According to lab measurements, NH4Cl (CsCl type, form stable below 184 C) has a unit cell of a = 3.86 Å.